Laboratory data

formula, source, unit cell
"SiO2 (Fd-3m, β-cristobalite, cubic cell description)", experimental, a = 7.17 Å